Values from experiment

compound & method & bond length [Å] \\
\hline
CdO (for Cd-O) & experiment & 2.36 \\
HfFe6Ge6 (P6/mmm, Mn4Fe3Ge6 type, for Hf-Fe) & experiment & 3.25 \\
Bi2Eu1.1S4 (P63/m, shortest of several, for Bi-S) & experiment & 2.525 \\
VOMoO4 (one short bond of distorted octahedron, for V-O) & experiment & 1.68 \\
CaSO4(H2O)2 (gypsum, shorter of two O-H bonds in water molecule, for O-H) & experiment & 0.942 \\
V4O7 (Magnéli, triclinic metallic phase, V4-V4 sites, metallic phase, for V-V, 298 K) & experiment & 2.93 \\
AlO(OH) (diaspore, for O-H) & experiment & 1.005 \\
Cs2MnF5 (mean terminal Mn-F; bridging bonds longer, for Mn-F) & experiment & 1.856 \\